Experimental results

Experiments find that CuBr (α, for Cu, 743 to 761 K) has an activation energy of ionic conduction of 0.42 eV.